formula, source, linear thermal expansion coefficient [10⁻⁶/K]
YB12, experimental, 6.6
"H2O (ice, 83 K)", experimental, 3.3
"LiNbO3 (R3c, congruent composition, along a, 293 K)", experimental, 15
AgCl (cubic), experimental, 30
"B4C (ceramic, mean up to the given temperature)", experimental, 7.1
"SiC (6H, along c, 1073 K)", experimental, 4.7
"Fe (electrolytic iron, mean from 0 C, 273 to 673 K)", experimental, 14
"Al (mean, mostly over 0-100 C)", experimental, 23
"Al2O3 (R-3c, sapphire, along a, 700 to 750 K)", experimental, 9.2
Nb2AlC, experimental, 8.7
GaP (573 K), experimental, 5.7
"Pu (γ, 473 to 583 K)", experimental, 33
"Gd (average over axes, 500 K)", experimental, 7.8
"Al2O3 (corundum, 273 to 1273 K)", experimental, 8.8
"Al2O3 (ceramic, nominal 99.9% Al2O3, typical value, 298 to 773 K)", experimental, 7.4
"C (P63/mmc, graphite, below 100 °C, in the basal plane)", experimental, -1.2
ZnO (tetrapod whisker), experimental, 4
BeO (300 to 673 K), experimental, 7.1
"SiC (polycrystal, CVD, 293 K)", experimental, 3.3
"ZrScMo2VO12 (orthorhombic, along b, 298 to 773 K)", experimental, -5.4
"AlN (film, film on substrate, rough linear approximation, along c, 298 to 1373 K)", experimental, 3.5
"Cu2O (cubic, 298 K)", experimental, 0
ZrC (ceramic), experimental, 6.7
"Y3Al5O12 (garnet, laser rod material)", experimental, 8.2
"LiCaAlF6 (P-31c, Cr-doped, in the basal plane, 298 K)", experimental, 22
"RuO2 (P42/mnm, rutile, along c, 298 K)", experimental, -1.4
"Be (fiber, 127 um diameter)", experimental, 12
"KBr (Fm-3m, NaCl structure, 600 K)", experimental, 46
"Bi (approximate, in the basal plane, 298 K)", experimental, 12
"BN (ceramic, hexagonal, hot-pressed, 300 to 1275 K)", experimental, 7.5
Al2O3 (Saphikon fibre), experimental, 9
"Na2Zr2SiP2O12 (ceramic, NaSICON, bulk ceramic, microcracking likely, 308 to 773 K)", experimental, 4.2